## Pt (273 to 473 K)
Measured results
linear thermal expansion coefficient: 9.15 10⁻⁶/K

## K2Mg6Si6Al2O20F4 (fluorophlogopite, monoclinic, linear regression of lattice parameter, relative to 0 C, along c, 290 to 1075 K)
Measured results
linear thermal expansion coefficient: 17.21 10⁻⁶/K